formula	saturation magnetostriction (experimental) [10⁻⁶]
Fe83.78Ga16.0C0.22 (value is (3/2)lambda100, not lambda100; water-quenched, along [100])	310